Values from experiment

| compound | elastic constant C13 [GPa], experimental |
|---|---|
| GaN (P63mc, wurtzite) | 108 |
| Al2O3 (sapphire, 293 K) | 115 |
| SiO2 (quartz (trigonal), 298 K) | 11.91 |
| Ru (P63/mmc, hcp, 173 K) | 167.9 |
| SrSO4 (celestite, 298 K) | 60 |
| Al2O3 (R-3c, corundum, 298 K) | 113 |
| Na0.44Ca0.56Al1.56Si2.44O8 (plagioclase, natural An56, finely twinned, treated as monoclinic, X=a Y=b Z=c*) | 44.1 |
| NH4H2PO4 (tetragonal paraelectric, 293 K) | 20 |
| Pr (300 K) | 14.3 |
| Ti | 66 |
| Al6Si2O13 (mullite) | 96.2 |
| BaTiO3 (tetragonal, 296 K) | 111 |